Fe2O3 (maghemite, visible light) by measurement -> reflectance 26 %
Si (at 270 nm, E2 reflectance peak near 4.6 eV) by measurement -> reflectance 73 %